Measured properties

## Ba4(Nd0.96Bi0.04)9.333Ti18O54 (ceramic, at 4 GHz)
Experimental results
static permittivity: 89.6

## Ca0.65La0.35Ti0.65Al0.35O3 (ceramic, microwave frequency, sintered at 1450 C)
Experimental results
static permittivity: 44